- Fe14Lu2B: Curie temperature (experimental) 538 K
- Co3B (orthorhombic): Curie temperature (experimental) 747 K
- SrFe12O19 (P63/mmc, M-type hexaferrite): Curie temperature (experimental) 737 K
- TlNiF3 (P63/mmc, 6H, ferrimagnetic ordering): Curie temperature (experimental) 150 K